Measured properties

Researchers measured CaCO3 (Pnma, aragonite, 298.15 K) and found that its formation enthalpy is -1206 kJ/mol.
When CF1.125 ((CF)n-type graphite fluoride, 298 K) is measured, the formation enthalpy is -195.73 kJ/mol.
Researchers measured Ca3P2 (relative to white phosphorus, 298 K) and found that its formation enthalpy is -506.5 kJ/mol.
Researchers measured Ni(NO3)2 and found that its formation enthalpy is -428 kJ/mol.
When TiH1.73 is measured, the formation enthalpy is -112.6 kJ/mol.
Researchers measured PCl5 (from measured reaction heats, 298 K) and found that its formation enthalpy is -454.85 kJ/mol.
When BiI3 (R-3, trigonal, D0_5 type, 298.15 K) is measured, the formation enthalpy is -150.6 kJ/mol.
Researchers measured FeS (298 K) and found that its formation enthalpy is -100.4 kJ/mol.
Researchers measured NH4Br (solid, 298 K) and found that its formation enthalpy is -271 kJ/mol.
Researchers measured UO2SeO4 (α, 298.15 K) and found that its formation enthalpy is -1539.3 kJ/mol.
Researchers measured CaSO4 (Cmcm, anhydrite, 298 K) and found that its formation enthalpy is -1424 kJ/mol.
When HfB2 (298 K) is measured, the formation enthalpy is -357.8 kJ/mol.
Researchers measured ZnBr2 (298 K) and found that its formation enthalpy is -328.7 kJ/mol.
Researchers measured RbO2 and found that its formation enthalpy is -287.9 kJ/mol.
Researchers measured Ta2O5 (298 K) and found that its formation enthalpy is -2040 kJ/mol.
When CaMgSi2O6 (C2/c, 298 K) is measured, the formation enthalpy is -3203 kJ/mol.